Reported measurements

[measured] Pb0.82Sn0.18Te (film, 8.7e+16 carriers per cm³, n-type, on mica, Cd-diffused, Hall, 77 K): electron mobility = 36000 cm²/(V s)
[measured] Si (maximum (intrinsic or purest) value, 300 K): electron mobility = 1340 cm²/(V s)
[measured] Ge (film, 3.3e+17 carriers per cm³, n-type 0.5 um epitaxial layer on AlAs/GaAs(100), growth initiated at 300 C, Hall, 77 K): electron mobility = 315 cm²/(V s)
[measured] Hg0.763Cd0.237Te (film, 3.1e+15 carriers per cm³, n-type, In-doped MBE layer; temperature not stated for mobility (lifetime quoted at 80 K)): electron mobility = 100000 cm²/(V s)
[measured] GaAs (approximate): electron mobility = 8600 cm²/(V s)
[measured] LaB6 (Hall, 298 K): electron mobility = 32 cm²/(V s)
[measured] CdS0.46Te0.54 (film, n-type, co-sputtered, Hall): electron mobility = 2.76 cm²/(V s)
[measured] GaAs (1e+18 carriers per cm³, n-type, Te-doped, floating-zone, 300 K): electron mobility = 2900 cm²/(V s)